Reported measurements

| composition | defect level below the conduction band [eV], lab-measured |
|---|---|
| ZnS (donor, Zn site, for Ga) | 0.42 |
| Si (electron trap E1, n-type Czochralski, for carbon-oxygen-hydrogen complex) | 0.12 |
| SiC (4H, donor, Z1 0 level of Z1/2, activation energy, after avalanche stress, tentative assignment, for C vacancy) | 0.57 |
| GaAs (donor, Ga site, approximate, for Si) | 0.006 |
| CdTe (donor, heat treated under high Cd pressure, for Cd interstitial) | 0.022 |
| Si (for vacancy-interstitial O pair) | 0.17 |
| Si (acceptor, V is vanadium, for Au-V pair) | 0.2 |
| GaAs (F-43m, zincblende, donor, for O) | 0.17 |
| Si (donor (0/+), interstitial, for Cr) | 0.22 |
| Si (donor, moderate doping, for Sb) | 0.039 |
| Ge (third level of triple acceptor, for Ag) | 0.09 |
| GaAs (deep donor, EL2 0/+ level, n-type, for As antisite (EL2)) | 0.74 |
| GaAs (donor, EL2, for O) | 0.82 |
| Si (donor (0/+), DLTS activation energy, for TiH complex (H at bond centre)) | 0.34 |
| C (Fd-3m, diamond, donor, isolated nitrogen, for N) | 1.7 |
| ZnO (donor, for Zn interstitial) | 0.1 |
| Si (donor, interstitial Cr, for Cr) | 0.2 |
| Si (donor, interstitial, ion-implanted, annealed 620 C, for K) | 0.073 |
| Si (acceptor, defect configuration uncertain, for Pt) | 0.28 |
| Si (donor, common value for P, As and Sb, for Sb) | 0.04 |
| GaAs (electron trap, one of two charge states of the same Ti center, for Ti) | 0.23 |
| Si (acceptor, interstitial (uncertain), for Re) | 0.07 |
| Si (donor, substitutional, for As) | 0.053 |
| Ge (donor, thermal ionisation energy, for Bi) | 0.012 |
| GaAs (film, deep donor, n-type epitaxial layer, oxygen assignment by consistency with bulk level, for O) | 0.83 |
| CdS (film, Cu++ state, tentative assignment, polycrystalline spray-pyrolysed film, for Cu) | 2.1 |
| Si (gold-related centre in n-type Si, for Au) | 0.54 |
| Si (donor, 0/+, interstitial, ionization enthalpy, for Mn) | 0.46 |
| GaP (one-electron center, thermal energy, for O, 0 K) | 0.899 |
| SiC (P63mc, 4H, donor, Si site, thermal activation energy, for V, 300 to 1000 K) | 1.6 |
| Si (donor, oxygen-related thermal donor formed at 450 C, n-type, field-enhanced emission, for oxygen donor) | 0.13 |
| Si (donor, electron trap, for oxygen thermal donor) | 0.15 |